## YBa2Cu3O6.73 (orthorhombic)
Lab-measured results
unit cell: a = 3.819 Å, b = 3.884 Å, c = 11.683 Å

## Lu6Ni1.3Ga2.7 (I4/mcm, Y3Rh2 type)
Lab-measured results
unit cell: a = 11.38 Å, c = 24.39 Å

## CdTe (F-43m, zincblende, 300 K)
Lab-measured results
unit cell: a = 6.47 Å

## Cu5InP16 (monoclinic)
Lab-measured results
unit cell: a = 11.124 Å, b = 9.663 Å, c = 7.533 Å

## Pb2SeO4 (monoclinic)
Lab-measured results
unit cell: a = 14.01 Å, b = 5.748 Å, c = 7.204 Å

## Rb (Im-3m, bcc)
Lab-measured results
unit cell: a = 5.605 Å

## Pb7Cu2(OH)2(SO4)4(SiO4)2 (wherryite)
Lab-measured results
unit cell: a = 20.789 Å, b = 5.787 Å, c = 9.142 Å

## FeCoNb (P63/mmc, powder, C14)
Lab-measured results
unit cell: a = 4.821 Å, c = 7.843 Å

## PtSe2 (P-3m1, CdI2 type)
Lab-measured results
unit cell: a = 3.732 Å, c = 5.072 Å

## KAlSi3O8 (microcline, triclinic)
Lab-measured results
unit cell: a = 8.582 Å, b = 12.964 Å, c = 7.222 Å

## Zr(Al0.2V0.8)2 (P63/mmc, C14)
Lab-measured results
unit cell: a = 5.281 Å, c = 8.635 Å

## Nd2(SO4)3(H2O)8 (298 K)
Lab-measured results
unit cell: b = 6.837 Å